## Fe2O3 (α (hematite))
Lab-measured results
Néel temperature: 948 K

## Ni3B7O13Cl (boracite, paramagnetic to antiferromagnetic; becomes weakly ferromagnetic below 9 K)
Lab-measured results
Néel temperature: 25 K

## Rb2FeCl5(H2O) (Pnma)
Lab-measured results
Néel temperature: 10 K

## ErFeO3 (Fe sublattice ordering)
Lab-measured results
Néel temperature: 642 K

## BiFeO3 (approximate)
Lab-measured results
Néel temperature: 640 K

## ErCr4Al8
Lab-measured results
Néel temperature: 14 K

## Bi2Fe3.4In0.6O9
Lab-measured results
Néel temperature: 237 K

## CrSBr (Pmmn, exfoliated bilayer, not bulk)
Lab-measured results
Néel temperature: 150 K

## Rb2MnCl4
Lab-measured results
Néel temperature: 57 K

## CsCoBr3 (upper transition, paramagnetic to partially disordered order)
Lab-measured results
Néel temperature: 28 K

## FeO (fcc magnetic-ion lattice)
Lab-measured results
Néel temperature: 198 K

## Mn3Pt0.5Rh0.5
Lab-measured results
Néel temperature: 685 K

## GdMo6S8
Lab-measured results
Néel temperature: 0.8 K

## EuPt4Ge12 (Im-3, polycrystal, filled skutterudite, LaFe4P12 type, highest of several magnetic transitions)
Lab-measured results
Néel temperature: 1.8 K

## Ca2Y2Cu5O10
Lab-measured results
Néel temperature: 30 K

## FeO
Lab-measured results
Néel temperature: 198 K